compound, source, Pockels coefficient [pm/V]
"BaTiO3 (tetragonal, effective rc = r33-(n1/n3)^3 r13, clamped)", measured, 23
"RbH2AsO4 (tetragonal, point group -42m, r63, unclamped)", measured, 13
"LiNbO3 (at 633 nm, r13, clamped and unclamped equal, absolute value, congruent, doped 0.625 mol% ZrO2)", measured, 8
"SiO2 (at 630 nm, r11, uniaxial crystal)", measured, 0.29
"LiTaO3 (R3c, at 633 nm, r33, clamped, congruent composition)", measured, 30
"KH2PO4 (at 589 nm, r63, unclamped, 294 K)", measured, 10.22
InP (r41), measured, 1.6
"LiNbO3 (at 633 nm, 3m, r22, unclamped (low frequency))", measured, 7
"NH4H2PO4 (r63, unclamped (constant stress))", measured, 8.5
"KH2PO4 (r63, high frequency (clamped))", measured, 8.15
KTa0.65Nb0.35O3 (r33), measured, 1400
"CuI (at 550 nm, marshite, r41)", measured, -5
KH2PO4 (at 488 nm), measured, 10
"ZnO (at 630 nm, r13, clamped)", measured, 1.4
"Sr0.6Ba0.4Nb2O6 (tungsten bronze, r13, 298 K)", measured, 47
"RbTiOAsO4 (at 632.8 nm, r23, unclamped, 298 K)", measured, 17.3